Measured properties

formula & method & Schottky barrier for electrons [meV] \\
\hline
GaAs ((110) face, 1e+17 carriers per cm³, n-type, metal deposited as clusters on Xe buffer layer, about 35 A coverage, approximate metal-independent value, with Au) & experiment & 320 \\